Laboratory data

- Pb0.83Sn0.17Te (Fm-3m, rock-salt, longitudinal): electron mass (measured) 0.14 m_e
- AlAs (density-of-states, approximate): electron mass (measured) 0.35 m_e